{"formula": "(NH4)2BeF4 (paraelectric, orthorhombic Pnam, subcell, without doubling of b and c, 298 K)", "source": "experimental", "unit cell": "a = 7.626 Å, b = 10.426 Å, c = 5.914 Å"}
{"formula": "YbCo4Ge2 (P42/mnm, ZrFe4Si2 type)", "source": "experimental", "unit cell": "a = 7.236 Å, c = 3.761 Å"}